Laboratory data

- CaLa4Ti4O15 (at microwave frequency): static permittivity (lab-measured) 41.1
- Mg2SiO4 (ceramic, forsterite, at 10 kHz): static permittivity (lab-measured) 6.2
- C (Fd-3m, diamond, CVD diamond window, millimetre-wave): static permittivity (lab-measured) 5.67
- Zn2Te3O8 (ceramic, monoclinic, microwave): static permittivity (lab-measured) 16.2
- Ba(Sm0.3Bi0.2Nb0.5)O3 (ceramic, microwave frequency): static permittivity (lab-measured) 50.8
- La2Ti2O7 (ceramic, monoclinic, sintered pellet): static permittivity (lab-measured) 35
- TiO2 (P42/mnm, ceramic, rutile, at microwave frequency): static permittivity (lab-measured) 100
- BaAl0.8Fe11.2O19 (ceramic, M-type hexaferrite, at 1 GHz, about 96% dense, sintered with 3 wt% Bi2O3): static permittivity (lab-measured) 8.107
- Ba2YbTaO6 (ceramic, at 6.7 GHz): static permittivity (lab-measured) 22.1
- Ba2NaNb5O15 (along a): static permittivity (lab-measured) 235
- Ba4LaSnNb3O15 (ceramic, at microwave frequencies): static permittivity (lab-measured) 39
- GeSe (along b, 298 K): static permittivity (lab-measured) 30.4
- Ba2La3Ti3TaO15 (ceramic, at microwave frequencies): static permittivity (lab-measured) 45.4
- Ca4MgTa2TiO12 (ceramic, at 4.7 GHz): static permittivity (lab-measured) 31
- (PbMg0.3333Nb0.6667O3)0.67(PbTiO3)0.33 (poled, free (constant stress), along c): static permittivity (lab-measured) 8200
- Ca0.85Nd0.1TiO3 (ceramic, at microwave frequency): static permittivity (lab-measured) 141